In the laboratory, CaO (Fm-3m, NaCl type) shows a bulk modulus of 110 GPa.
In the laboratory, Th (from single-crystal elastic constants, 300 K) shows a bulk modulus of 57.7 GPa.
In the laboratory, Be (1000 K) shows a bulk modulus of 117.9 GPa.
According to lab measurements, Au (from single-crystal elastic constants, 298 K) has a bulk modulus of 165.7 GPa.
In the laboratory, V (Im-3m, bcc, 298 K) shows a bulk modulus of 157 GPa.
According to lab measurements, Rb (Im-3m, bcc, adiabatic, 293 K) has a bulk modulus of 2.3 GPa.
In the laboratory, NaClO3 (adiabatic, 298 K) shows a bulk modulus of 25.6 GPa.
According to lab measurements, La1.8Sr0.2CuO4 (powder, tetragonal) has a bulk modulus of 135 GPa.
According to lab measurements, SmTe (Fm-3m, cubic) has a bulk modulus of 40 GPa.
In the laboratory, K2CuF4 (tetragonal, adiabatic, Hill average of measured single-crystal constants, 298 K) shows a bulk modulus of 37.63 GPa.
According to lab measurements, Dy2O3 (Ia-3, polycrystal, Mn2O3 type, adiabatic, 298 K) has a bulk modulus of 150.62 GPa.
In the laboratory, MgO (isothermal, from equation-of-state fit, 300 K) shows a bulk modulus of 160.6 GPa.
According to lab measurements, NaAl3Si3O10(OH)2 (paragonite, K0' = 5.5) has a bulk modulus of 53 GPa.
In the laboratory, Mg0.88Fe0.12SiO3 (powder, orthorhombic perovskite) shows a bulk modulus of 266 GPa.
According to lab measurements, PbBi2S4 (Pnma, galenobismutite, third-order Birch-Murnaghan fit to 20.9 GPa) has a bulk modulus of 51 GPa.
In the laboratory, Mg2SiO4 (adiabatic, isotropic average, 300 K) shows a bulk modulus of 128.6 GPa.
In the laboratory, GdMnO3 (Pnma, orthorhombic, Birch-Murnaghan fit, K0' free, 298 K) shows a bulk modulus of 190 GPa.
In the laboratory, Nb2Be17 (hR19) shows a bulk modulus of 141 GPa.
According to lab measurements, MoSi2 (I4/mmm, tetragonal, sample density 6.041 g/cm3, about 97% dense) has a bulk modulus of 193.5 GPa.
In the laboratory, Th (0 K) shows a bulk modulus of 58.1 GPa.
According to lab measurements, Ta (Im-3m, bcc) has a bulk modulus of 194 GPa.
According to lab measurements, Si (isothermal, 298 K) has a bulk modulus of 97.6 GPa.
In the laboratory, Fe3Al2Si3O12 (almandine) shows a bulk modulus of 177 GPa.
In the laboratory, Mg0.88Fe0.12SiO3 (perovskite, isothermal, from equation-of-state fit to static compression data, 300 K) shows a bulk modulus of 266 GPa.
In the laboratory, ThGeO4 (I41/a, scheelite) shows a bulk modulus of 184 GPa.
According to lab measurements, MgO (Fm-3m, polycrystal, periclase, adiabatic, 307.6 K) has a bulk modulus of 171.7 GPa.
In the laboratory, NbSe2 shows a bulk modulus of 41 GPa.
In the laboratory, Tb (P63/mmc, α, close-packed hexagonal, 300 K) shows a bulk modulus of 38.7 GPa.
In the laboratory, Ir (cubic, 298 K) shows a bulk modulus of 370.37 GPa.
In the laboratory, Y (hcp) shows a bulk modulus of 40 GPa.
In the laboratory, Mg2SiO4 (Fd-3m, γ (spinel)) shows a bulk modulus of 184 GPa.
In the laboratory, NaAlSiO4 (Pnma, calcium ferrite type, third-order Birch-Murnaghan fit, K0 and K0' both refined) shows a bulk modulus of 185 GPa.